In the laboratory, CdIn2Se4 (incongruent (peritectic)) shows a melting point of 915 °C.